BaTe (at 589 nm) | measured | refractive index 2.44
PbAl2(CO3)2(OH)4(H2O) (Pnma, at 589 nm, dundasite, middle principal value) | measured | refractive index 1.716
LiNbO3 (at 1600 nm, grown from stoichiometric melt, Li/Nb about 1.0, along c, 293 K) | measured | refractive index 2.1361
CsGa(SO4)2(H2O)12 (Pa-3, at 589 nm, alum (H4_13)) | measured | refractive index 1.4649
(UO2)6SO4(OH)10(H2O)12 (at 589 nm, uranopilite) | measured | refractive index 1.624
(H3O)4Ca2(UO2)2(PO4)4(H2O)5 (at 589 nm, pseudoautunite, greatest principal value) | measured | refractive index 1.57
Fe3(SO4)4(H2O)22 (at 589 nm, bilinite, middle principal value) | measured | refractive index 1.5
CdS (P63mc, at 1400 nm, hexagonal (greenockite), along c) | measured | refractive index 2.314
Ta2O5 (film, visible) | measured | refractive index 2.15
CsBr (at 26600 nm, 300 K) | measured | refractive index 1.6229
BeO (average index) | measured | refractive index 1.71
C (Fd-3m, diamond, violet light) | measured | refractive index 2.465